Measured properties

formula & method & static permittivity \\
\hline
TlBr (cubic, 298 K) & experiment & 29.8 \\